TlGaSnSe4
Band gap: 1.95 eV

Cs6Sn2Se4(PSe5)2
Band gap: 2.09 eV

CuSSe
Band gap: 0 eV

Cu2BaSnSe2S2
Band gap: 1.63 eV